Laboratory data

compound, source, piezoelectric coefficient e31 [C/m²]
"BaTiO3 (ceramic, poled, sample II, 298 K)", experimental, -4.35